formula	unit cell (measured)
CoFe0.6Ga1.4O4 (Fd-3m, spinel)	a = 8.34 Å
Mg3Al2Si3O12 (Ia-3d, pyrope (garnet), 296 K)	a = 11.45 Å
Ba4LiTa3O12 (P63mc, 8H perovskite)	a = 5.8 Å, c = 19.09 Å
Bi2Se3 (R-3m, paraguanajuatite, synthetic)	a = 4.13 Å, c = 28.62 Å